| Material | Eg (eV) |
|---|---|
| Ba₄Ga₄SnSe₁₂ | 2.16 |
| CuGa₃Se₅ | 1.82 |